Experiments find that Mo2C (P63/mmc, hexagonal close-packed L'3, 100 g load) has a Vickers hardness of 1800 kgf/mm².
Experiment gives Fe2Al5 (microhardness) a Vickers hardness of 820 kgf/mm².
Experiments find that Si3N4 (ceramic, commercial dense grade) has a Vickers hardness of 1600 kgf/mm².
Experiments find that HfMoTaTiZr (Im-3m, bcc) has a Vickers hardness of 542 kgf/mm².
Experiment gives Ba3C60 (amorphous, collapsed fulleride recovered from 15 GPa, 900 C treatment) a Vickers hardness of 1700 kgf/mm².
Experiment gives CrMnFeCoNi (Fm-3m, polycrystal, fcc, as-cast, dendritic segregation) a Vickers hardness of 180 kgf/mm².
Experiments find that Sb2S3 (stibnite, natural mineral, mean) has a Vickers hardness of 77 kgf/mm².
Experiments find that CaF2 ((111) face, fluorite, at 10 um indent diagonal) has a Vickers hardness of 185 kgf/mm².
Experiments find that W2B5 (film, boride layer grown by boriding the metal) has a Vickers hardness of 2600 kgf/mm².
Experiment gives ZrB2 (hexagonal, microhardness, 50 g load) a Vickers hardness of 2200 kgf/mm².
Experiments find that Mo0.417W0.583 (186 K) has a Vickers hardness of 414 kgf/mm².
Experiments find that Mo (polycrystal, arc-cast, hot worked, recrystallised about 1200 C) has a Vickers hardness of 200 kgf/mm².
Experiment gives Fe80P13C7 (amorphous, 298 K) a Vickers hardness of 760 kgf/mm².
Experiment gives Mo0.921Ta0.079 (300 K) a Vickers hardness of 246 kgf/mm².
Experiments find that MgB2 (approximate value) has a Vickers hardness of 1500 kgf/mm².
Experiment gives Mo0.952Hf0.048 (77 K) a Vickers hardness of 490 kgf/mm².
Experiments find that NiAs (niccolite, isotropic sections) has a Vickers hardness of 446 kgf/mm².
Experiments find that Ti (polycrystal, α, commercially pure, selective laser melted, 100 g load, plane parallel to build direction) has a Vickers hardness of 217.4 kgf/mm².
Experiment gives Pr (298 K) a Vickers hardness of 45 kgf/mm².
Experiment gives Ir (fcc, 293 K) a Vickers hardness of 200 kgf/mm².
Experiment gives Ni0.757Fe0.23W0.013 (film, nanocrystalline, electrodeposited at 0.1 A/cm2) a Vickers hardness of 563 kgf/mm².
Experiments find that Au (typical value) has a Vickers hardness of 35 kgf/mm².
Experiment gives RbCl (doped with 0.59 mol% Sr2+) a Vickers hardness of 19.3 kgf/mm².
Experiment gives W2B (I4/mcm, CuAl2 type) a Vickers hardness of 2420 kgf/mm².